Reported measurements

[experimental] HfO2 (film, at 550 nm, reactive low-voltage ion plated, unheated substrate): refractive index = 2.17
[experimental] KAl11O17 (at 589 nm, β-alumina, greatest principal value): refractive index = 1.677
[experimental] As2S3 (amorphous, at 1-1.5 um wavelength): refractive index = 2.5
[experimental] NaBr (at 589.3 nm): refractive index = 1.64
[experimental] ZnS (at 5000 nm): refractive index = 2.246
[experimental] (NH4)2Co(SO4)2(H2O)6 (at 623 nm, middle principal value): refractive index = 1.4941
[experimental] KAlSi2O6 (at 589 nm, leucite (low, tetragonal), greatest principal value): refractive index = 1.509
[experimental] ZnS (polycrystal, at 10000 nm, hot-pressed): refractive index = 2.1986
[experimental] TlCN (Pm-3m, at 589 nm): refractive index = 2.02
[experimental] U(PO4)(OH)(H2O) (P212121, at 589 nm, lermontovite, middle principal value): refractive index = 1.707
[experimental] PbZn2(AsO4)2(H2O)2 (at 589 nm, helmutwinklerite, triclinic, middle principal value): refractive index = 1.8
[experimental] Mg3Si2O5(OH)4 (at 589 nm, antigorite): refractive index = 1.56
[experimental] BaTi4O9 (at 589 nm, orthorhombic, greatest principal value): refractive index = 2.44
[experimental] SrLaGa3O7 (at 633 nm, melilite, Pr-doped): refractive index = 1.82
[experimental] BeAlSiO4(OH) (at 589 nm, euclasite, least principal value): refractive index = 1.651
[experimental] Be3Al2Si6O18 (at 589 nm, beryl, in the basal plane): refractive index = 1.574